KAlSi3O8 (orthoclase, fastest shear wave, along [011]) by measurement -> transverse speed of sound 4.45 km/s
Na0.84Ca0.16Al1.16Si2.84O8 (plagioclase, displacement along [100], along [001]) by measurement -> transverse speed of sound 3.19 km/s